Researchers measured CoSi2 (film, lattice diffusion, for B) and found that its diffusion prefactor D0 is 0.09 cm²/s.